compound & method & band gap [eV] \\
\hline
SnO2 (P42/mnm, rutile, direct, 298 K) & experiment & 3.54 \\
SiC (hexagonal, indirect, 300 K) & experiment & 2.99 \\
SnO2 (P42/mnm, rutile, direct, cryogenic temperature) & experiment & 3.7 \\
CuIn0.77Ga0.23Se2 (film, solar cell absorber) & experiment & 1.14 \\